{"formula": "Sr2LaFe3O8 (powder, oxygen-deficient perovskite type)", "source": "measured", "unit cell": "a = 5.51 Å, b = 11.884 Å, c = 5.603 Å"}
{"formula": "La26B8O51 (monoclinic La26B8O51 type)", "source": "measured", "unit cell": "a = 6.926 Å, b = 12.926 Å, c = 14.542 Å"}
{"formula": "Bi4Se3 (R-3m, laitakarite type)", "source": "measured", "unit cell": "a = 4.27 Å, c = 39.97 Å"}
{"formula": "ThS (Fm-3m, NaCl type)", "source": "measured", "unit cell": "a = 5.683 Å"}
{"formula": "ScB2 (hexagonal)", "source": "measured", "unit cell": "a = 3.146 Å, c = 3.518 Å"}
{"formula": "Gd (P63/mmc, α, hcp)", "source": "measured", "unit cell": "a = 3.636 Å, c = 5.783 Å"}
{"formula": "Cu3Al (2H martensite (γ'), orthorhombic, Cu-Al martensite, about 25-28 at% Al)", "source": "measured", "unit cell": "a = 4.51 Å, b = 5.2 Å, c = 4.22 Å"}
{"formula": "YH2 (Fm-3m, fluorite type)", "source": "measured", "unit cell": "a = 5.199 Å"}